compound & method & heat of fusion [kJ/mol] \\
\hline
KBO2 & experiment & 31.8 \\
NaClO3 (P213, G0_3) & experiment & 22.6 \\
Sn & experiment & 7.168 \\
B2H6 & experiment & 4.44 \\